Al71Pd20Re9 (icosahedral quasicrystal, 298 K) by measurement -> Seebeck coefficient 80 μV/K